Reported measurements

formula	superconducting temperature (lab-measured) [K]
CaAlSi (Fd-3m, C15 Laves, high-pressure synthesised phase)	2.6
Hg (solid, mean isotopic mass 200.6)	4.156
NbN0.65C0.35 (highest reported)	17.8
Nb3Sn (Pm-3n, A15, first reported value, later raised)	18.05
PuCoGa5 (HoCoGa5 type)	18.5
HoBa2Cu3O7 (ceramic, orthorhombic 123 structure, approximate onset, sample aged 3 days)	93
NbN (Fm-3m, NaCl B1 type)	17.2
Nb0.2Mo0.3Ru0.3Rh0.1Pd0.1 (P63/mmc, hcp, nominal composition, trace secondary phase)	6.1
Nb0.9967N0.0033 (0.33 at.% interstitial N, quenched from 1200 C)	9.12
GaV4.5	8.6
La1.9Ba0.1Cu0.9Ag0.1O4 (onset, oxygen content 4-y)	35
La1.76Sr0.24CuO4	25